Laboratory data

BaTiO3 (micrometre size) | measured | ferroelectric Curie temperature 120 °C
Bi0.7Na0.3Mg0.2Ti0.8O3 (film, perovskite, temperature of permittivity maximum at 100 kHz, relaxor-type) | measured | ferroelectric Curie temperature 376.3 °C
(Pb(Co0.3333Nb0.6667)O3)0.62(PbTiO3)0.38 (perovskite, approximate value, at morphotropic phase boundary composition) | measured | ferroelectric Curie temperature 250 °C
Ba4Na2Nb10O30 (tungsten bronze, annealed at 800 C) | measured | ferroelectric Curie temperature 585 °C
Bi0.5Na0.5TiO3 (ceramic, perovskite, rhombohedral) | measured | ferroelectric Curie temperature 320 °C
Mg3B7O13Cl | measured | ferroelectric Curie temperature 265 °C
PbZrO3 (intermediate ferroelectric phase to cubic paraelectric; antiferroelectric below 222 C) | measured | ferroelectric Curie temperature 235 °C
Bi3.9Nd0.1Ti3O12 (ceramic, sintered at 1000 C) | measured | ferroelectric Curie temperature 695 °C